Measured properties

Task: give the experimental result for Al2SiO5 (Pnma, sillimanite, Hill average from single-crystal elastic constants, 298 K).
Answer: transverse speed of sound 5.353 km/s

Q: What transverse speed of sound has been measured for Nb (slow transverse mode, cryogenic temperature, along [110])?
A: 1.8 km/s.